{"formula": "LaCo5", "source": "experimental", "magnetic order": "ferromagnetic"}